CdI2 (298 K) | experimental | formation enthalpy -48 kcal/mol
BeBr2 | experimental | formation enthalpy -88 kcal/mol
MnCl2 (298 K) | experimental | formation enthalpy -115 kcal/mol
ThCl4(H2O)8 (298 K) | experimental | formation enthalpy -878 kcal/mol
NaHS (298 K) | experimental | formation enthalpy -56 kcal/mol
Ta2O5 (298 K) | experimental | formation enthalpy -489 kcal/mol
TiCl2 (298 K) | experimental | formation enthalpy -124 kcal/mol
AuCl3(H2O)2 (298.15 K) | experimental | formation enthalpy -171 kcal/mol